Measured properties

When ScC0.3O0.7 (Fm-3m, NaCl type) is measured, the unit cell is a = 4.536 Å. Researchers measured AgZn (zeta) and found that its unit cell is a = 7.636 Å, c = 2.82 Å. Researchers measured VSi2 (P6222, C40) and found that its unit cell is a = 4.57 Å, c = 6.37 Å. Researchers measured MnY2S4 (MnY2S4 type) and found that its unit cell is b = 12.71 Å. Researchers measured Cs2LiBi(NO2)6 (J2_1 or related) and found that its unit cell is a = 10.94 Å. When Pd4.8P is measured, the unit cell is a = 5.004 Å, b = 7.606 Å, c = 8.416 Å. When Ce(CO3)F (bastnaesite) is measured, the unit cell is a = 7.1 Å, c = 9.78 Å. When CeRhGe3 is measured, the unit cell is a = 4.398 Å, c = 10.032 Å. When OsSb2Te (skutterudite) is measured, the unit cell is a = 9.298 Å. When SiO2 (tridymite, triclinic pseudo-orthorhombic PO-n, F1 cell, all angles 90 deg) is measured, the unit cell is a = 9.932 Å, b = 17.216 Å, c = 81.864 Å. Researchers measured Te (tellurium) and found that its unit cell is a = 4.457 Å, c = 5.929 Å. Researchers measured LiFePO4 (olivine) and found that its unit cell is b = 5.997 Å. Researchers measured U (α, 298 K) and found that its unit cell is a = 2.854 Å, b = 5.868 Å, c = 4.956 Å. When ThTe3 (monoclinic) is measured, the unit cell is a = 6.14 Å, b = 4.31 Å, c = 10.44 Å. Researchers measured Nb2O5 (low form, pseudohexagonal orthorhombic) and found that its unit cell is a = 6.16 Å, b = 3.65 Å, c = 3.94 Å. Researchers measured CrGa4 (PtHg4 type) and found that its unit cell is a = 5.64 Å.